Experimental results

- LiF (polycrystal, high-angle, 873 K): grain-boundary energy (experimental) 0.4 J/m²
- Sn (polycrystal, large-angle boundaries, free energy): grain-boundary energy (experimental) 0.16 J/m²
- Ag: grain-boundary energy (experimental) 0.399 J/m²
- Pt (twin boundary): grain-boundary energy (experimental) 0.195 J/m²
- Fe (low-angle boundary, misorientation 7.69 deg): grain-boundary energy (experimental) 0.761 J/m²
- Ag (general grain boundary): grain-boundary energy (experimental) 0.4 J/m²
- Sn (polycrystal, large-angle boundary, free energy): grain-boundary energy (experimental) 0.16 J/m²
- Ag (high-angle grain boundary): grain-boundary energy (experimental) 0.375 J/m²